Laboratory data

BaF2 (cubic) | measured | formation enthalpy -1190 kJ/mol
UB2 (298 K) | measured | formation enthalpy -164 kJ/mol